Values from experiment

composition	monoclinic angle β (experimental) [°]
FeAsO4(H2O)3.5 (kankite)	92.71
YTaO4 (powder, M' (monoclinic), doped with 5 mol% Eu3+ and Tb3+)	96.37
Ni44Co6Mn40Sn10 (polycrystal, 5M-modulated martensite, 300 K)	87.05
CsGaSe2 (CsGaSe2-I (high temperature), KFeS2 type)	113.53